Laboratory data

## MnSi (P213, B20, bulk)
Experimental results
Curie temperature: 30 K

## NpN
Experimental results
Curie temperature: 82 K

## Sm0.5Sr0.405Ba0.095CoO3 (rhombohedral perovskite)
Experimental results
Curie temperature: 191 K

## Cu2MnSn (Fm-3m, L2_1, approximate)
Experimental results
Curie temperature: 530 K